[measured] MgO (tracer, pO2 1 torr, for O, 1148 to 1423 K): diffusion prefactor D0 = 2.4e-05 cm²/s
[measured] Ge (for As, 973 to 1173 K): diffusion prefactor D0 = 2.1 cm²/s